Measured properties

Na4Al2Si6O17(H2O) (ussingite, calculated from X-ray cell) by measurement -> density 2.53 g/cm³
SiO2 (α-tridymite, monoclinic) by measurement -> density 2.27 g/cm³
Na2S2O3(H2O)5 by measurement -> density 1.72 g/cm³
V2AlC (MAX phase, theoretical density from lattice constants) by measurement -> density 4.87 g/cm³
Cu(IO3)2 (β, triclinic) by measurement -> density 4.91 g/cm³
Ba0.975La0.01667TiO3 (powder, tetragonal, X-ray density) by measurement -> density 6.009 g/cm³
Ni0.96Co0.04 by measurement -> density 8.9 g/cm³
Ge0.2Na0.8Sb0.8Te1.8 (cubic, X-ray density, metastable, quenched) by measurement -> density 5.36 g/cm³
Fe4(PO4)3(OH)3(H2O)12 (cacoxenite, Hellertown natural mineral) by measurement -> density 2.26 g/cm³
Ag3AsS3 (trigonal) by measurement -> density 5.57 g/cm³
Ca4Mn6Si4O16(OH)8(H2O)18 (kittatinnyite, directly measured, natural mineral) by measurement -> density 2.61 g/cm³
Al(OH)3 (P-3, bayerite) by measurement -> density 2.53 g/cm³
FeAsO4(H2O)2 (powder, 298 K) by measurement -> density 3.18 g/cm³
Sc (α, 300 K) by measurement -> density 3 g/cm³
Pb4SCl6 (orthorhombic, directly measured) by measurement -> density 6.08 g/cm³
Cu2FeSnSe4 (tetragonal, calculated from X-ray cell) by measurement -> density 5.63 g/cm³
CsBr (80 K) by measurement -> density 4.5692 g/cm³
CaSe (Fm-3m, B1) by measurement -> density 3.77 g/cm³
K2SeO4 by measurement -> density 3.1 g/cm³
Na12Mg7(SO4)13(H2O)15 (löweite) by measurement -> density 2.34 g/cm³
Al2O3 by measurement -> density 3.986 g/cm³
Na3BN2 (monoclinic) by measurement -> density 2.1 g/cm³
CaAl2Si2O8 (anorthite, natural, An95.4, initial sample density) by measurement -> density 2.768 g/cm³
KSc(SO4)2 (monoclinic, KFe(SO4)2 type, directly measured density) by measurement -> density 2.49 g/cm³
HfBe2 by measurement -> density 8.322 g/cm³
SiO2 (polycrystal, agate, natural agate, over 99.91% SiO2) by measurement -> density 2.65 g/cm³
FeO (300 K) by measurement -> density 6 g/cm³
LiAlSi2O6 (spodumene, 298 K) by measurement -> density 3.19 g/cm³
HfC (face-centered cubic) by measurement -> density 12.7 g/cm³
Ni0.9002Mn0.0998 (polycrystal, 293 K) by measurement -> density 8.74 g/cm³
P (violet, monoclinic) by measurement -> density 2.36 g/cm³
PaH3 (Pm-3n, α) by measurement -> density 10.87 g/cm³